Values from experiment

- Pa (β, fcc): melting point (experimental) 1562 °C
- Ag (fcc): melting point (experimental) 960.8 °C